Values from experiment

[measured] SnS (Pnma, orthorhombic (herzenbergite), for Sn-S): bond length = 2.68 Å
[measured] Tl2SnTe5 (I4/mcm, tetragonal, Tl(1) site, 8 neighbours, for Tl-Te): bond length = 3.49 Å
[measured] Ba2LiB5O10 (average over the Ba coordination shell, for Ba-O): bond length = 2.836 Å
[measured] H2Ta6Cl18(H2O)6 (terminal Cl, for Ta-Cl): bond length = 2.51 Å